{"formula": "Cu (electrical conductivity, annealed)", "source": "measured", "resistivity [μΩ cm]": 1.72}